Experimental results

ZrN (298 K) | measured | formation enthalpy -365 kJ/mol
LaN (298 K) | measured | formation enthalpy -302 kJ/mol
FeS (α, 298.15 K) | measured | formation enthalpy -95 kJ/mol
MoO3 (orthorhombic, 298 K) | measured | formation enthalpy -745 kJ/mol